The band gap is 2.8 eV for Tl4CdI6 and 2.3 eV for cadmium iron oxide.